Measured properties

ZrRuP (Pnma, C37 (Co2Si type)) | experimental | superconducting temperature 3.46 K
Tl2Ba2Ca2Cu3O10 (optimal Tc, nominal oxygen content) | experimental | superconducting temperature 128 K
TaNbZrTi (film, bcc, magnetron sputtered) | experimental | superconducting temperature 8 K
V3(Ga0.937In0.063) (Pm-3n, Cr3Si type) | experimental | superconducting temperature 11.5 K
Sr4Mg0.4Ti1.6O6Fe2As2 (onset) | experimental | superconducting temperature 37 K
La | experimental | superconducting temperature 6 K
U0.985Th0.015Be13 (polycrystal) | experimental | superconducting temperature 0.52 K
YPt2 (Fd-3m, C15) | experimental | superconducting temperature 0.5 K
Pb3Na | experimental | superconducting temperature 5.6 K
LaNiAsO (P4/nmm, ZrCuSiAs type) | experimental | superconducting temperature 3 K
Ge0.976Te (f.c.c.) | experimental | superconducting temperature 0.08 K
TaC (Fm-3m, NaCl type) | experimental | superconducting temperature 9.4 K
Cu2Ba2Ca2Cu3O10 (Cu-2223, highest reported, ideal formula) | experimental | superconducting temperature 67 K
Y2O2Bi (polycrystal, nominal O content 1.5 per formula, excess O incorporated) | experimental | superconducting temperature 2.02 K
Li0.8Mn0.2Ti2O4 (Fd-3m, spinel) | experimental | superconducting temperature 3.6 K
Bi2Sr2Ca2Cu3O10 (Bi2223, approximate value) | experimental | superconducting temperature 107 K
Ni0.05Pd0.95Te2 | experimental | superconducting temperature 1.4 K
Th | experimental | superconducting temperature 1.43 K
Nb3Sn (Pm-3n, film, A-15, saturated damage by 2 MeV 4He irradiation) | experimental | superconducting temperature 2.9 K
Nb3Ge (crystalline) | experimental | superconducting temperature 23 K
Tl2Ba2Ca3Cu4O12 (tetragonal, maximum reported Tc) | experimental | superconducting temperature 119 K
La1.85Ba0.15CuO4 | experimental | superconducting temperature 36 K
Ag0.20Cd0.20Sn0.20Sb0.15Pb0.20Te1.05 (Fm-3m, NaCl-type) | experimental | superconducting temperature 1.2 K
CaMo6S8 (Chevrel phase) | experimental | superconducting temperature 8 K
GdMo6S8 | experimental | superconducting temperature 1.4 K
HoBa2Cu3O7 (ceramic, orthorhombic YBa2Cu3O7 type, zero resistance, oxygen annealed, nominal oxygen content) | experimental | superconducting temperature 91 K
V | experimental | superconducting temperature 5.4 K
Y1.2Mo6Se8 (Chevrel phase, rhombohedral) | experimental | superconducting temperature 6.2 K
N0.85Nb0.66Ti0.34 | experimental | superconducting temperature 17.61 K
Nb3Rh0.9Os0.1 (Pm-3n, Cr3Si type) | experimental | superconducting temperature 2.3 K
V3Sb (Pm-3n, A15, highest reported, composition may deviate from 3:1) | experimental | superconducting temperature 0.8 K
Hg (solid, isotopic mass 203.4) | experimental | superconducting temperature 4.146 K